Laboratory data

## Au (99.99% purity, 293 K)
Experimental results
Vickers hardness: 28 kgf/mm²

## Si3N4 (ceramic, pressureless sintered, 1 kg load)
Experimental results
Vickers hardness: 1390 kgf/mm²

## USnNi4 (F-43m, MgCu4Sn type, microhardness)
Experimental results
Vickers hardness: 697 kgf/mm²

## Ti65Co30B5 (amorphous, melt-quenched amorphous alloy)
Experimental results
Vickers hardness: 540 kgf/mm²

## SiO2 (quartz)
Experimental results
Vickers hardness: 1250 kgf/mm²

## Ag0.930Pt0.070 (polycrystal, annealed)
Experimental results
Vickers hardness: 45 kgf/mm²

## Nb (polycrystal, HV 10, sintered, rolled to 2.6 mm, annealed 1160 °C 30 min)
Experimental results
Vickers hardness: 91 kgf/mm²

## ZnS (F-43m, sphalerite, 100 g load, polished with diamond on lead lap)
Experimental results
Vickers hardness: 202 kgf/mm²